MnCO3 (298 K) | experimental | formation enthalpy -895 kJ/mol
EuC2 (298 K) | experimental | formation enthalpy -68 kJ/mol